Researchers measured SiC (P63mc, 5e+15 carriers per cm³, 4H, n-type, in the basal plane, 373 K) and found that its thermal conductivity is 2.9 W/(cm K).
Researchers measured Li (bcc) and found that its thermal conductivity is 0.82 W/(cm K).
Researchers measured GaP (300 K) and found that its thermal conductivity is 1 W/(cm K).
When Pb (high-purity specimen, 500 K) is measured, the thermal conductivity is 0.33 W/(cm K).
Researchers measured SnO2 (ceramic, 98 wt% SnO2, bulk density 6.56 g/cm3, 361.4 K) and found that its thermal conductivity is 0.26 W/(cm K).
Researchers measured SiC (P63mc, 6H, 300 K) and found that its thermal conductivity is 3.9 W/(cm K).
Researchers measured Al2O3 (ceramic, 99.5% purity alumina) and found that its thermal conductivity is 0.31 W/(cm K).
When GaAs (F-43m, zincblende, 300 K) is measured, the thermal conductivity is 0.46 W/(cm K).
When Al2O3 (ceramic, alumina substrate) is measured, the thermal conductivity is 0.3 W/(cm K).
When Al2O3 (R-3c, sapphire, along 60 deg from c, 373 K) is measured, the thermal conductivity is 0.28 W/(cm K).
Researchers measured W (residual resistivity ratio 100, 100 K) and found that its thermal conductivity is 2.2 W/(cm K).
Researchers measured TiN (ceramic, 88% dense, nitrogen-deficient, 483.2 K) and found that its thermal conductivity is 0.25 W/(cm K).
When Al2O3 (R-3c, corundum, ruby, lightly Cr-doped, 77 K) is measured, the thermal conductivity is 10 W/(cm K).
Researchers measured Ho (polycrystal, provisional value, 298.2 K) and found that its thermal conductivity is 0.16 W/(cm K).
Researchers measured ZnSO4(H2O)7 (doped with 0.25 wt% FeSO4.7H2O, first cooling run, 6 K) and found that its thermal conductivity is 1.3 W/(cm K).
When C (Fd-3m, film, diamond, high-quality CVD film) is measured, the thermal conductivity is 21 W/(cm K).